compound & method & formation enthalpy [kJ/mol] \\
\hline
MnS (amorphous, precipitated, pink, 298.15 K) & experiment & -213.8 \\
NbO (298 K) & experiment & -412 \\
Mg2Al4Si5O18 (cordierite, 298 K) & experiment & -9193 \\
PbF2 (298.15 K) & experiment & -677 \\
CdTe (F-43m, zincblende, 300 K) & experiment & -100.8 \\
BaTiO3 (298 K) & experiment & -1647 \\
Na2Cr2O7 (298 K) & experiment & -1979 \\
Cr3C2 (298 K) & experiment & -88 \\
AmOHCO3(H2O)0.5 (crystalline, 241Am, from enthalpy of solution in 1 M HCl, 298.15 K) & experiment & -1682.9 \\
AgBi3S5 (298 K) & experiment & -323.4 \\
MgCl2 & experiment & -639.5 \\
NiS (millerite, 298 K) & experiment & -87.9 \\
KBrO3 (298 K) & experiment & -359.8 \\
TlBr (cubic, 298 K) & experiment & -172 \\
Ni0.88Se (298.15 K) & experiment & -69.8 \\
Sn (Fd-3m, grey, relative to white Sn, 298 K) & experiment & -2.19 \\
TiCl2 (298 K) & experiment & -504 \\
ZnSO4(H2O)6 (monoclinic, 298 K) & experiment & -2779 \\
SnSe2 (298 K) & experiment & -124.7 \\
FeSiO3 (298 K) & experiment & -1155 \\
NbC (298 K) & experiment & -134.9 \\
Fe3C (cohenite, 298 K) & experiment & 24.9 \\
Fe3O4 (magnetite, 298 K) & experiment & -1115.7 \\
K3W2Cl9 (298 K) & experiment & -2355 \\
FeS (α, 298 K) & experiment & -100.4 \\
CrBr3 (298 K) & experiment & -433 \\
USi3 (cubic, 298 K) & experiment & -130.5 \\
PuO2 (298 K) & experiment & -1056.2 \\
CuSO4 (rhombic, 298 K) & experiment & -771.4 \\
VF5 (orthorhombic) & experiment & -1481 \\
Ca3(AsO4)2 (298 K) & experiment & -3298.7 \\
CaAl2Si2O8 (hexagonal, 298.15 K) & experiment & -4222.6 \\